{"formula": "Sn42S41Se17 (amorphous, film, spin-coated at 1500 rpm)", "source": "measured", "optical gap [eV]": 1.8}
{"formula": "SnO2 (film, tetragonal, direct, photonically cured, UV-Vis Tauc plot)", "source": "measured", "optical gap [eV]": 3.4}
{"formula": "In0.36Ga0.64N (P63mc, film, wurtzite, linear absorption edge intercept, grown at 940 C, composition from XRD, optical absorption)", "source": "measured", "optical gap [eV]": 2.3}
{"formula": "SnO2 (film, Sb-doped, RF magnetron sputtered at 300 °C, Burstein-shifted, absorption edge plot)", "source": "measured", "optical gap [eV]": 3.6}
{"formula": "MoO3 (Pnma, orthorhombic layer structure, Pbnm, E perpendicular to c, from absorption coefficient squared vs photon energy, optical absorption, in the basal plane, 298 K)", "source": "measured", "optical gap [eV]": 3.0}
{"formula": "Ge0.07GaN (film, 5e+17 carriers per cm³, wurtzite, direct, n-type, nominal composition, sputtered at 120 W, polycrystalline, UV-Vis Tauc plot)", "source": "measured", "optical gap [eV]": 3.0}
{"formula": "Cu2O (film, cuprite, direct, 140 nm thick film, average of three samples, Tauc plot)", "source": "measured", "optical gap [eV]": 2.0}
{"formula": "ZnO (film, Al-doped, spin-coated, 1 layer, annealed, optical absorbance edge)", "source": "measured", "optical gap [eV]": 3.3}
{"formula": "CdS", "source": "measured", "optical gap [eV]": 2.5}
{"formula": "Ca2Ti2O6 (Fd-3m, film, pyrochlore, optical transmittance)", "source": "measured", "optical gap [eV]": 3.3}
{"formula": "Sr2Ta2O7 (optical absorption)", "source": "measured", "optical gap [eV]": 4.2}
{"formula": "ZnO (film, Ga-doped, conducting, sputtered at 300 °C)", "source": "measured", "optical gap [eV]": 3.6}
{"formula": "La0.8Ca0.2Cr0.87Co0.1Mn0.03O3 (direct, UV-vis absorption)", "source": "measured", "optical gap [eV]": 2.5}
{"formula": "DyMn2O5 (polycrystal, approximate, linear extrapolation of optical conductivity onset, infrared reflectivity, 298 K)", "source": "measured", "optical gap [eV]": 1.8}
{"formula": "Fe2O3 (R-3c, powder, hematite, indirect, absorption edge at 600 nm, diffuse reflectance)", "source": "measured", "optical gap [eV]": 2.1}
{"formula": "Cs3Sb (300 K)", "source": "measured", "optical gap [eV]": 1.6}
{"formula": "CuGaSSe (absorption)", "source": "measured", "optical gap [eV]": 1.9}
{"formula": "Bi2Te3 (film, 2.7e+19 carriers per cm³, n-type, absorption edge not corrected for Burstein-Moss shift, FTIR transmission, 298 K)", "source": "measured", "optical gap [eV]": 0.2}
{"formula": "Cu3AsSe4 (sphalerite, optical, 300 K)", "source": "measured", "optical gap [eV]": 0.9}
{"formula": "H2O (ice, ultraviolet absorption edge)", "source": "measured", "optical gap [eV]": 7.4}
{"formula": "(Y2O3)0.15(HfO2)0.85 (cubic, approximate, d-state gap, ellipsometry and optical transmission)", "source": "measured", "optical gap [eV]": 5.8}
{"formula": "AlB12 (β, optical absorption, 300 K)", "source": "measured", "optical gap [eV]": 2.5}
{"formula": "SiC (P63mc, 4H, absorption edge)", "source": "measured", "optical gap [eV]": 3.2}
{"formula": "InP (approximate, 298 K)", "source": "measured", "optical gap [eV]": 1.2}